Measured properties

composition, source, monoclinic angle β [°]
LiVO3 (monoclinic), measured, 110.48
ZnAs2 (monoclinic), measured, 102.47
"KEuGeS4 (monoclinic, 167 K)", measured, 107.8
Zn2P2O7 (monoclinic), measured, 106.28
Nd0.333(UO2)(SiO3OH)(H2O)2.5 (swamboite-(Nd)), measured, 102.2
Gd4Al2O9, measured, 108.5
Na2Cu(CO3)2(H2O)3, measured, 126.4
"Ti3O5 (β (monoclinic), 298 K)", measured, 91